Laboratory data

Experiments find that NH4F (at 589 nm, hexagonal) has a refractive index of 1.315.

Experiment gives Hg3OCl4 (at 589 nm) a refractive index of 2.001.

Experiment gives K2ZrSi3O9(H2O) (P212121, at 589 nm, umbite, greatest principal value) a refractive index of 1.619.

Experiment gives Tl2Fe(SO4)2(H2O)6 (at 589 nm, middle principal value) a refractive index of 1.6093.

Experiments find that FePO4(H2O)2 (Pbca, at 589 nm, strengite, natural mineral, least principal value) has a refractive index of 1.707.

Experiments find that AgAsS2 (at 671 nm, trechmannite, in the basal plane) has a refractive index of 2.6.

Experiments find that KMgCl3(H2O)6 (at 589 nm, carnallite, single listed value) has a refractive index of 1.48.

Experiment gives YLiF4 (I41/a, at 1000 nm, scheelite, along c) a refractive index of 1.4708.

Experiment gives PbCrO4 (P21/c, at 589 nm, crocoite, least principal value) a refractive index of 2.31.

Experiment gives Nb0.5Ti0.5 (at 5000 nm, non-annealed) a refractive index of 9.5.

Experiments find that GaP (at 1153 nm) has a refractive index of 3.09.

Experiment gives SrF2 (at 500 nm) a refractive index of 1.44.

Experiment gives Zr0.67Y0.6Pr0.06O2.33 (Fm-3m, at 582 nm, cubic fluorite, as grown, before vacuum annealing) a refractive index of 2.03.

Experiment gives Al4O4C (at 589 nm, orthorhombic, greatest principal value) a refractive index of 2.01.

Experiments find that TiO2 (at 5500 nm, 298 K) has a refractive index of 2.2.

Experiments find that Fe2(SO4)2(OH)2(H2O)3 (at 589 nm, metahohmannite, greatest principal value) has a refractive index of 1.734.

Experiment gives SiO2 (at 656.3 nm, quartz, 293 K) a refractive index of 1.5418.

Experiment gives Ni (at 886 nm) a refractive index of 2.65.

Experiment gives Ba(BO2)2 (R-3c, at 589.3 nm, α, along c) a refractive index of 1.551.

Experiment gives ZnSe (at 4000 nm) a refractive index of 2.4324.

Experiment gives NaNO3 (at 578 nm, in the basal plane, 298 K) a refractive index of 1.586.

Experiment gives S (at 589.3 nm, greatest principal value, 298 K) a refractive index of 2.2454.

Experiment gives (NH4)2Ca5(SO4)6(H2O)1 (at 589 nm, middle principal value) a refractive index of 1.58.

Experiments find that KH2PO4 (at 579.065 nm, relative to air, in the basal plane, 298 K) has a refractive index of 1.5098.